As measured, Fe (whisker, along its axis, 293 K) is found to have a Young's modulus of 210 GPa.

Ti (polycrystal, commercial purity, as-supplied) was studied experimentally, and its Young's modulus equals 116 GPa.